In the laboratory, Ti67.6Al21.1Nb10.3Si1.0 (P63/mmc, α2, phase within two-phase alloy, composition by EDS, along a) shows a unit cell of a = 5.79 Å.
According to lab measurements, Mg2Gd (Fd-3m, Cu2Mg type) has a unit cell of a = 8.57 Å.
According to lab measurements, Ru4Sn6Y (I-42m) has a unit cell of a = 6.84 Å, c = 9.79 Å.
In the laboratory, CaSO4(H2O)2 (gypsum) shows a unit cell of a = 5.68 Å, c = 6.29 Å.
According to lab measurements, Cr2Hf (Fd-3m, C15 Cu2Mg type, marked 1200°) has a unit cell of a = 7.15 Å.
According to lab measurements, LaOF (PbCl2 type, metastable, made at high pressure) has a unit cell of a = 3.92 Å, b = 6.42 Å, c = 7.15 Å.
In the laboratory, NpN shows a unit cell of a = 4.9 Å.
According to lab measurements, C60 (fcc) has a unit cell of a = 14.17 Å.
In the laboratory, NaNO2 (orthorhombic) shows a unit cell of a = 3.55 Å, b = 5.56 Å, c = 5.37 Å.
According to lab measurements, MnO2 (P42/mnm, pyrolusite, synthetic, from nitrate) has a unit cell of a = 4.39 Å, c = 2.86 Å.
According to lab measurements, PtS2.06 (P-3m1) has a unit cell of a = 3.54 Å, c = 5.04 Å.
According to lab measurements, Mn4K2P10O30(H2O)18 has a unit cell of a = 14.55 Å, b = 15.21 Å, c = 9.86 Å.